Reported measurements

- SnSe (film, orthorhombic, epitaxial film on mica): unit cell (lab-measured) a = 4.42 Å, b = 4.19 Å, c = 11.57 Å
- U(PO4)(OH)(H2O)2.5 (powder, vyacheslavite): unit cell (lab-measured) a = 6.96 Å, b = 9.1 Å, c = 12.38 Å
- TiO (face-centred cubic): unit cell (lab-measured) a = 4.177 Å
- CsH: unit cell (lab-measured) a = 6.376 Å
- PtGe (B31): unit cell (lab-measured) a = 5.719 Å, b = 3.697 Å, c = 6.084 Å
- Sc (P63/mmc, hcp): unit cell (lab-measured) a = 3.3 Å, c = 5.23 Å
- Cr2As (tetragonal): unit cell (lab-measured) a = 3.61 Å, c = 6.33 Å
- K4(UO2)(CO3)3: unit cell (lab-measured) a = 10.247 Å
- Al9Fe2Si2 (monoclinic, pseudo-tetragonal): unit cell (lab-measured) a = 6.11 Å, b = 6.11 Å, c = 41.4 Å
- HfEr2S5 (orthorhombic): unit cell (lab-measured) a = 11.442 Å, b = 7.193 Å, c = 7.681 Å
- Y0.6Al2.8Si9.2O1.1N14.9 (α-sialon (α-Si3N4 type), trigonal): unit cell (lab-measured) a = 7.83 Å, c = 5.69 Å
- VC (fcc): unit cell (lab-measured) a = 4.18 Å